Reported measurements

formula, source, band gap [eV]
"CuBr (F-43m, zincblende, two-photon absorption, 4 K)", measured, 3.07
"B12P2 (rhombohedral, indirect, 298 K)", measured, 3.4